Experimental results

composition, source, melting point [°C]
"W2C (β, transforms to cubic B1 just below melting)", experimental, 2750
"TiCu (P4/nmm, B11, congruent)", experimental, 985
W, experimental, 3370
Li4GeS4, experimental, 858
Al2O3, experimental, 2060
BiB3O6 (α), experimental, 726
MgF2 (sellaite), experimental, 1260
Sb (International Temperature Scale of 1948), experimental, 630
K4MnBr6 (incongruent), experimental, 344
Be2C (melts with decomposition), experimental, 2150
PbS (NaCl type), experimental, 1110
CaB2O4, experimental, 1130